Values from experiment

Experiments find that Ge (acceptor, (-/0) transition, activation enthalpy of hole trap, for vacancy-oxygen complex (VO)) has a defect level above the valence band of 0.32 eV.
Experiments find that Si (acceptor, defect configuration uncertain, for Cu) has a defect level above the valence band of 0.53 eV.
Experiments find that Si (ion-implanted at Si-SiO2 interface, for Cu) has a defect level above the valence band of 0.4 eV.
Experiment gives CdSe (single acceptor (0/-), for Ni) a defect level above the valence band of 1.81 eV.
Experiment gives SiC (R3m, 15R, acceptor, for B) a defect level above the valence band of 0.666 eV.
Experiments find that CdTe (acceptor, approximate, for Al-Cd vacancy complex) has a defect level above the valence band of 0.17 eV.
Experiments find that Si (hole trap, for FeV2 complex (Fe + divacancy)) has a defect level above the valence band of 0.29 eV.
Experiments find that GaN (film, Mn 3+/4+ level, Mg co-doped, for Mn) has a defect level above the valence band of 1.11 eV.
Experiment gives GaAs (acceptor, associated with Ga vacancy, for Ga vacancy) a defect level above the valence band of 0.18 eV.
Experiment gives InSb (F-43m, acceptor, for Cu) a defect level above the valence band of 0.028 eV.
Experiment gives GaN (acceptor, third of four Zn levels, for Zn) a defect level above the valence band of 1.02 eV.
Experiment gives InSb (F-43m, acceptor, for Ag) a defect level above the valence band of 0.03 eV.
Experiments find that InP (acceptor, Cr-doped during growth, for Cr) has a defect level above the valence band of 1 eV.
Experiments find that GaAs (F-43m, zincblende, acceptor, for Mn) has a defect level above the valence band of 0.1 eV.
Experiments find that InP (deep acceptor, ionisation energy, for Fe) has a defect level above the valence band of 0.8 eV.
Experiment gives InP (acceptor, substitutional, for Cr) a defect level above the valence band of 0.96 eV.